Experimental results

As measured, P (phosphorene (black phosphorus), bulk, approximate) is found to have a band gap of 0.3 eV.
As measured, La4InSbS9 (tetragonal) is found to have a band gap of 2.07 eV.
As measured, Ru2Ge3 (polycrystal, room-temperature modification, thermal gap, from intrinsic resistivity, resistivity vs temperature, 550 to 700 K) is found to have a band gap of 0.52 eV.
GaAs (extrapolated to 0 K from intrinsic carrier concentration slope, Hall effect and conductivity) was studied experimentally, and its band gap equals 1.53 eV.